Measured properties

## ZnO (film, absorption edge, sol-gel film, annealed, optical transmittance)
Experimental results
optical gap: 3.27 eV